Experiments find that CsFeF3 (6H, to perovskite, 973 K) has a transition pressure of 70 kbar.

Experiments find that CdTiO3 (ilmenite, to perovskite, 873 K) has a transition pressure of 12 kbar.

Experiments find that Si (to metallic phase, increasing pressure) has a transition pressure of 125 kbar.

Experiments find that CaMoO4 (I41/a, scheelite, to fergusonite) has a transition pressure of 80 kbar.

Experiment gives Ce (γ (fcc), to α phase, 298 K) a transition pressure of 7 kbar.

Experiments find that InSb (to beta-Sn-type structure) has a transition pressure of 23 kbar.

Experiment gives Mg2GeO4 (Pnma, olivine, to spinel, 1673 K) a transition pressure of 19 kbar.

Experiments find that Al2SiO5 (sillimanite, to kyanite, 1273 K) has a transition pressure of 17 kbar.

Experiments find that AgF (Fm-3m, rock salt, to CsCl structure, 373 K) has a transition pressure of 26 kbar.

Experiment gives K2SnBr6 (powder, monoclinic, to cubic Fm3m) a transition pressure of 14 kbar.

Experiment gives CaB2O4 (II (orthorhombic), to phase III, orthorhombic; treatment at 900 C, 1173 K) a transition pressure of 15 kbar.

Experiments find that GaAs (F-43m, zincblende, to high-pressure phase, on increasing pressure, 298 K) has a transition pressure of 170 kbar.